Task: give the experimental result for NaCa3(UO2)(CO3)3(SO4)F(H2O)10 (at 589 nm, schroeckingerite, along c).
Answer: refractive index 1.496